Measured properties

compound, source, heat of fusion [kcal/mol]
NaCl, lab-measured, 6.9
SrCl2, lab-measured, 3.65
InI3, lab-measured, 4.8
MoF6, lab-measured, 1.034
NaNO3, lab-measured, 3.696
Ag (A1), lab-measured, 2.7
NaPb, lab-measured, 3.9
Ni (fcc), lab-measured, 4.21
Sm, lab-measured, 2.061
PuBr3, lab-measured, 14
TeCl4, lab-measured, 4.51
Zn (A3), lab-measured, 1.6
FeO, lab-measured, 7.5
NiCl2, lab-measured, 18.47
NaClO3, lab-measured, 5.25
Sb (I), lab-measured, 4.8
"CeSn3 (Pm-3m, AuCu3 type)", lab-measured, 16.45
SbCl3, lab-measured, 3.01
Al2O3 (α), lab-measured, 26
Rb2Si2O5, lab-measured, 13
Dy, lab-measured, 2.68
AsH3, lab-measured, 0.285
GeH4, lab-measured, 0.2
ZnCl2, lab-measured, 2.4